Measured properties

| composition | activation energy of diffusion [eV], lab-measured |
|---|---|
| GaAs (for Si, 1123 to 1323 K) | 2.5 |
| InAs (for Cu) | 0.5 |
| In (below 155 C, for In) | 0.77622 |
| InSb (concentration dependence not accounted for, for Cd) | 1.1 |
| SiO2 (amorphous, second of two entries, for Au) | 2.14 |
| Ni (fcc, for Ni) | 2.88 |
| Cr (Im-3m, bcc, for Cr) | 4.51 |
| Cu (for D, 703 to 913 K) | 0.39 |
| ZnO (ceramic, sintered pellets, in air, for Zn, 1223 to 1653 K) | 3.2 |
| Si (intrinsic doping, inert ambient, for B, 1123 to 1223 K) | 3.77 |
| Ti48.5Al51.5 (P4/mmm, L1_0, for Ti) | 3.03 |
| InAs (for Zn, 873 to 1173 K) | 1.17 |